## ZnO (film, (000-1) face, N-doped, O-polar, grown at 300 C, ideality factor 3.5, with Au)
Lab-measured results
Schottky barrier for electrons: 0.37 eV

## CdS (n-type, chemically prepared surface, with Pt, 300 K)
Lab-measured results
Schottky barrier for electrons: 1.1 eV

## Si ((100) face, n-type, with Pd2Si)
Lab-measured results
Schottky barrier for electrons: 0.735 eV

## SiC (P63mc, (0001) face, 4H, n-type, ideality 1.21, with Ni, 293 K)
Lab-measured results
Schottky barrier for electrons: 1.3 eV

## GaAs (n-type, with Ag)
Lab-measured results
Schottky barrier for electrons: 0.82 eV

## SiC (3.5e+15 carriers per cm³, 4H, with Ni)
Lab-measured results
Schottky barrier for electrons: 1.3 eV

## Si ((111) face, 4e+14 carriers per cm³, n-type, with PtSi)
Lab-measured results
Schottky barrier for electrons: 0.85 eV

## Si (n-type, approximate typical value, thin silicide layer forms at interface, with Ni)
Lab-measured results
Schottky barrier for electrons: 0.66 eV

## GaAs (n-type, NH4OH:H2O2:H2O etched (residual oxide 8-10 A), as-deposited contact, with Al)
Lab-measured results
Schottky barrier for electrons: 0.73 eV

## CdS (n-type, highest reported value, with Pt, 300 K)
Lab-measured results
Schottky barrier for electrons: 1.1 eV

## ZnO (film, apparent zero-bias barrier, ideality factor 2.9, inhomogeneous contact, film on Si, with Au, 298 K)
Lab-measured results
Schottky barrier for electrons: 0.6 eV

## Si ((111) face, n-type, with Al)
Lab-measured results
Schottky barrier for electrons: 0.72 eV

## Si ((001) face, n-type, not corrected for image-force lowering, with Au)
Lab-measured results
Schottky barrier for electrons: 0.79 eV

## SiC (P63mc, 6H, n-type, with Au)
Lab-measured results
Schottky barrier for electrons: 1.95 eV

## Si (n-type Si, with ErSi2)
Lab-measured results
Schottky barrier for electrons: 0.39 eV

## GaAs (I-V or photoemission, electron-beam deposited Pt, lowest reported, with Pt)
Lab-measured results
Schottky barrier for electrons: 0.65 eV

## InP (n-type, metal deposited at cryogenic temperature, with Pd, 298 K)
Lab-measured results
Schottky barrier for electrons: 0.96 eV

## ZnO (organic clean, air exposed; ideality factor 1.0, with Cu)
Lab-measured results
Schottky barrier for electrons: 0.58 eV

## Si (n-type, approximate, with Mo)
Lab-measured results
Schottky barrier for electrons: 0.67 eV

## ZnO ((000-1) face, 30 min remote oxygen plasma cleaned, ideality factor above 5, with Au)
Lab-measured results
Schottky barrier for electrons: 0.44 eV

## SiO2 (amorphous, film, metal Fermi level to oxide conduction band edge, with Mg)
Lab-measured results
Schottky barrier for electrons: 2.45 eV

## GaAs (2e+17 carriers per cm³, n-type, with Al)
Lab-measured results
Schottky barrier for electrons: 0.87 eV

## GaAs (after furnace anneal, reacted interface, ideality factor 1.19, with TiSi2.9)
Lab-measured results
Schottky barrier for electrons: 0.79 eV

## Si (n-type, with TaSi2)
Lab-measured results
Schottky barrier for electrons: 0.59 eV